| Crystal | $E_g$ (eV) |
|---|---|
| Ba₂Pt₉B₆ | 0 |
| KBa₂SnS₄Cl | 2.3 |
| BaHgSnSe₄ | 1.98 |
| BGSe | 2.64 |
| Ag₂BaGeS₄ | 2.12 |
| BaGa₂SiSe₆ | 2.88 |